Reported measurements

## Mg (sublimation energy, rounded)
Lab-measured results
cohesive energy: 150 kJ/mol

## Yb (standard enthalpy of atomization, 298 K)
Lab-measured results
cohesive energy: 152.3 kJ/mol

## Ar (solid)
Lab-measured results
cohesive energy: 8 kJ/mol

## Co (P63/mmc, hcp, standard enthalpy of atomisation at 298 K, 298 K)
Lab-measured results
cohesive energy: 428.4 kJ/mol

## In (standard atomisation enthalpy at 298 K, 298.15 K)
Lab-measured results
cohesive energy: 244 kJ/mol

## Te (atomisation enthalpy)
Lab-measured results
cohesive energy: 197 kJ/mol

## Ir (standard enthalpy of atomisation)
Lab-measured results
cohesive energy: 665.2 kJ/mol

## Pu (sublimation enthalpy to monatomic gas at 298 K, 298 K)
Lab-measured results
cohesive energy: 352 kJ/mol

## Eu (heat of atomisation)
Lab-measured results
cohesive energy: 175 kJ/mol

## Cu
Lab-measured results
cohesive energy: 338.9 kJ/mol

## Ag (fcc, heat of atomization at 298 K, 298 K)
Lab-measured results
cohesive energy: 290 kJ/mol

## W (sublimation heat at 25 C, 298 K)
Lab-measured results
cohesive energy: 847.8 kJ/mol

## Al (enthalpy of atomization)
Lab-measured results
cohesive energy: 314 kJ/mol

## Na (standard enthalpy of atomization at 298 K, 298 K)
Lab-measured results
cohesive energy: 108 kJ/mol

## Si3N4 (α)
Lab-measured results
cohesive energy: 3993.2 kJ/mol

## Cs (standard enthalpy of atomization)
Lab-measured results
cohesive energy: 77 kJ/mol